Measured properties

GaN (film, cross-plane, 1065 nm layer in multilayer on Si, reduced by size effect, 300 K) by measurement -> thermal conductivity 220 W/(m K)
MgAl2O4 (ceramic, dense, fine-grained, typical value, 373 K) by measurement -> thermal conductivity 15 W/(m K)
ZnSe (298 K) by measurement -> thermal conductivity 17 W/(m K)
Ge (diamond) by measurement -> thermal conductivity 63 W/(m K)
TiC by measurement -> thermal conductivity 34 W/(m K)
CdTe (polycrystal, hot-pressed, 298 K) by measurement -> thermal conductivity 4.1 W/(m K)
CdTe by measurement -> thermal conductivity 6.3 W/(m K)
Sn (normal state, typical, depends on purity, 1 K) by measurement -> thermal conductivity 7000 W/(m K)